Measured properties

## Si ((100) face)
Experimental results
nanoindentation hardness: 11 GPa

## Ni3Sn4
Experimental results
nanoindentation hardness: 5.81 GPa

## Si3N4 (amorphous, film, patterned coating labelled SiN, 298 K)
Experimental results
nanoindentation hardness: 14.33 GPa

## TiO2 (film, deposited at 1e-4 mbar O2)
Experimental results
nanoindentation hardness: 8.45 GPa

## SiO2 (amorphous, fused quartz)
Experimental results
nanoindentation hardness: 9.25 GPa

## VN (film)
Experimental results
nanoindentation hardness: 23.7 GPa

## Al2O3 ((111) face, sapphire)
Experimental results
nanoindentation hardness: 25.9 GPa

## NbTaMoW (film, bcc, ion beam sputtered coating)
Experimental results
nanoindentation hardness: 22.8 GPa